Values from experiment

Researchers measured Sr (determined at low temperature) and found that its Debye temperature is 147 K.
When Mn (from heat capacity near T = half theta, calorimetric) is measured, the Debye temperature is 420 K.
When Al2Tm (4.2 K) is measured, the Debye temperature is 230 K.
Researchers measured Cu (elastic) and found that its Debye temperature is 344.4 K.
Researchers measured CaF2 (measured at about half the Debye temperature) and found that its Debye temperature is 510 K.
Researchers measured Mn (mostly from low-temperature calorimetry) and found that its Debye temperature is 410 K.
Researchers measured Nd3Ni13B2 (calorimetric) and found that its Debye temperature is 285.9 K.
Researchers measured Cs (from data near half the Debye temperature, calorimetric) and found that its Debye temperature is 45 K.